Reported measurements

| compound | hole mobility [cm²/(V s)], experimental |
|---|---|
| Ge (p-type, Ga-doped, 297 K Hall coefficient 950 cm3/C, Hall, 297 K) | 2540 |
| Si (typical value, low doping, 300 K) | 480 |
| CoO (Fm-3m, rock-salt, Li-doped, free holes, approximate, drift, 298 K) | 0.7 |
| ZnTe (film, 1.2e+20 carriers per cm³, p-type, N-doped epitaxial film, 298 K) | 15.8 |